Experimental results

According to lab measurements, Ag (99.99 wt% min purity) has a thermal conductivity of 425 W/(m K).
In the laboratory, MgO (ceramic, dense-sintered, 1273 K) shows a thermal conductivity of 6.28 W/(m K).
According to lab measurements, Ga2O3 (C2/m, polycrystal, β, intrinsic value from thickness-dependent films grown on GaN) has a thermal conductivity of 8.8 W/(m K).
According to lab measurements, BN (P63/mmc, ceramic, h-BN, hot isostatically pressed, 0.1 mass% B2O3, density 2.2 g/cm3, 1273 K) has a thermal conductivity of 20 W/(m K).